Another example is ruthenium diarsenide (RuAs2), with a bandgap of around 0.8 eV. LaRuSn3 is a metal (E_g = 0 eV).